Laboratory data

[measured] BaAl2Si3O10(H2O)4 (P21212, edingtonite): density = 2.777 g/cm³
[measured] Fe3O4 (Fd-3m, magnetite, specific gravity of mineral): density = 5.18 g/cm³
[measured] PtS (298 K): density = 10.04 g/cm³
[measured] Mn2Si (288 K): density = 6.2 g/cm³
[measured] GeO2 (hexagonal, 298 K): density = 4.228 g/cm³
[measured] Ba3Cu2Fe24O41 (P63/mmc, Z-type hexaferrite, X-ray density): density = 5.37 g/cm³
[measured] Pd3Sn2 (stannopalladinite): density = 10.2 g/cm³
[measured] Pu (ε, bcc): density = 16.51 g/cm³
[measured] SiI4 (Pa-3, 195 K): density = 4.108 g/cm³
[measured] Ru (293 K): density = 12.1 g/cm³
[measured] CaCO3 (calcite, given as specific gravity): density = 2.71 g/cm³
[measured] CaTiSiO5 (C2/c, titanite, calculated from X-ray cell): density = 3.53 g/cm³
[measured] PbCO3 (Pnma, cerussite, aragonite type, specific gravity): density = 6.55 g/cm³
[measured] Pu (plutonium-239): density = 19.84 g/cm³
[measured] Sb2S2O (kermesite): density = 4.6 g/cm³
[measured] KF(HF)2: density = 2.06 g/cm³